Task: give the experimental result for BaZrO3 (E2_1 (perovskite type)).
Answer: unit cell a = 4.19 Å